Values from experiment

[experimental] ThO2 (298 K): thermal conductivity = 14 W/(m K)
[experimental] Al2TiO5 (ceramic): thermal conductivity = 1.2 W/(m K)
[experimental] Al2O3 (ceramic, 99.5% alumina, 3.89 g/cm3, 293 K): thermal conductivity = 35.6 W/(m K)
[experimental] KBr (Fm-3m, 1000 K): thermal conductivity = 0.8 W/(m K)